Values from experiment

Measurements on Bi4Ti3O12 (film, single-crystal sputtered film on Pt(001)) yield a spontaneous polarisation of 48 μC/cm².
By experiment, one obtains for PbZr0.4Ti0.6O3 (film, polarization charge from switching of epitaxial c-axis film, along c) a spontaneous polarisation of 65 μC/cm².
Measurements on LiNbO3 (remanent polarisation, bulk) yield a spontaneous polarisation of 71 μC/cm².
By experiment, one obtains for LiNbO3 (approximate value, 298 K) a spontaneous polarisation of 70 μC/cm².
By experiment, one obtains for BaTiO3 (film, remanent polarisation, 200 nm film on SrRuO3 electrode, approximate) a spontaneous polarisation of 18.1 μC/cm².
Measurements on KH2PO4 (below Curie temperature of 123 K) yield a spontaneous polarisation of 5 μC/cm².
By experiment, one obtains for SbSI (upper value, at the drop near the second-order phase transition) a spontaneous polarisation of 29.4 μC/cm².
By experiment, one obtains for LiNbO3 a spontaneous polarisation of 74 μC/cm².
By experiment, one obtains for Cd2Nb2O7 a spontaneous polarisation of 6 μC/cm².
Measurements on K4Fe(CN)6(H2O)3 (223 K) yield a spontaneous polarisation of 1.45 μC/cm².
By experiment, one obtains for CuO (monoclinic, magnetically induced, below ferroelectric transition) a spontaneous polarisation of 0.015 μC/cm².
Measurements on Nd2Ti2O7 (P21, monoclinic) yield a spontaneous polarisation of 9 μC/cm².